Reported measurements

When Mn(NH3)6I2 (298 K) is measured, the formation enthalpy is -233.4 kcal/mol. When FeS2 (Pnnm, marcasite, 298 K) is measured, the formation enthalpy is -37 kcal/mol.